Experimental results

- Cu: Young's modulus (lab-measured) 133 GPa
- Si (in the (111) plane, from single-crystal elastic compliances): Young's modulus (lab-measured) 168 GPa
- B (fiber, tensile): Young's modulus (lab-measured) 400 GPa
- Si (film, nanocrystalline, pristine): Young's modulus (lab-measured) 92 GPa
- Rb (298 K): Young's modulus (lab-measured) 2.5 GPa
- SiO2 (polycrystal, trigonal, 293 K): Young's modulus (lab-measured) 95 GPa
- As40S60 (amorphous): Young's modulus (lab-measured) 16 GPa
- Si (film, undoped polycrystalline LPCVD film, 50 nm indentation depth): Young's modulus (lab-measured) 167 GPa
- GaSb (polycrystal, 298 K): Young's modulus (lab-measured) 85 GPa
- Te: Young's modulus (lab-measured) 43 GPa
- Ni (unmagnetized, 273 K): Young's modulus (lab-measured) 207 GPa
- Cu (polycrystal, annealed electrolytic copper, 293 K): Young's modulus (lab-measured) 125 GPa
- Cu (fcc, 298 K): Young's modulus (lab-measured) 125 GPa
- TaBe12 (266 K): Young's modulus (lab-measured) 310 GPa
- Si3N4 (ceramic, unreinforced matrix): Young's modulus (lab-measured) 275 GPa
- Cd (A3): Young's modulus (lab-measured) 50 GPa
- Fe80P13C7 (amorphous): Young's modulus (lab-measured) 137 GPa
- CaCO3 (R-3c, calcite): Young's modulus (lab-measured) 83 GPa
- Cd (hcp, in the basal plane): Young's modulus (lab-measured) 83 GPa
- Mo (polycrystal, fibre): Young's modulus (lab-measured) 364 GPa
- SiO2 (amorphous, fibre, 50 um diameter): Young's modulus (lab-measured) 70 GPa
- Ir (Fm-3m, A1): Young's modulus (lab-measured) 528 GPa
- BeAl2O4 (alexandrite, Cr-doped laser rod material): Young's modulus (lab-measured) 445 GPa
- LiPO3 (amorphous, 293 K): Young's modulus (lab-measured) 46 GPa
- Al0.1CoCrFeNi (polycrystal, fcc, cold-rolled 50%, textured, along rolling direction): Young's modulus (lab-measured) 163 GPa
- Zr (commercial purity, typical value, 298 K): Young's modulus (lab-measured) 95 GPa
- W (fibre or wire, along its axis): Young's modulus (lab-measured) 405 GPa
- Fe2B (298 K): Young's modulus (lab-measured) 284 GPa
- SiC (ceramic, sintered and HIPed, Al sintering aid): Young's modulus (lab-measured) 430 GPa
- BeO (ceramic, typical technical grade): Young's modulus (lab-measured) 401 GPa
- Cu3Sn (Cmcm, orthorhombic): Young's modulus (lab-measured) 134 GPa
- Si3N4 (ceramic, 293 K): Young's modulus (lab-measured) 314 GPa